Laboratory data

| composition | smallest direct gap [eV], experimental |
|---|---|
| CuSbS2 (film, 300 K) | 1.61 |
| CdIn2Se4 (P-42m, α, absorption edge) | 1.73 |
| AlSb (F-43m, zincblende, 0 K) | 2.39 |
| BeTe | 4.2 |
| Si (at Gamma point, 0 K) | 3.37 |
| GaSe (hexagonal layered) | 2.2 |
| Al0.7Ga0.3As (film, p-type Ge-doped 1e18 cm-3) | 2.41 |
| GaP (300 K) | 2.9 |
| Sb2S3 (direct, optical absorption) | 1.72 |
| CdSiP2 (I-42d, chalcopyrite, A, B, C transitions unresolved, electroreflectance, 300 K) | 2.75 |
| Ge0.87Si0.11Sn0.023 (film, E0 from fit to diode response, lattice-matched layer on Ge, external quantum efficiency) | 0.97 |
| SnS2 (P-3m1, CdI2 type, forbidden direct transitions, optical absorption) | 2.88 |
| FeSi2 (Cmce, β, p-type, extrapolated to 0 K, optical absorption, 0 K) | 0.94 |
| Si (298 K) | 3.3 |
| GaP0.7As0.3 (polycrystal, 1e+17 carriers per cm³, electroreflectance, 300 K) | 2.29 |
| SrSe (Fm-3m, NaCl type, direct gap at X point, 2 K) | 4.47 |
| SnSe (film, polycrystalline film, 500 nm thick) | 1.24 |
| CdGa2S4 (I-4, thiogallate, forbidden transition, optical, 300 K) | 3.25 |
| SrSe (Fm-3m, NaCl structure, at X, 2 K) | 4.47 |
| AgCl (exciton peak plus binding energy, optical absorption, 4.2 K) | 5.46 |
| LiNbO3 (direct transition, 298 K) | 4.0 |
| AlAs (Gamma valley) | 3.0 |
| C (Fd-3m, diamond, approximate, at zone centre) | 7.3 |
| AlSb (cubic, at Γ point, 4.2 K) | 2.3 |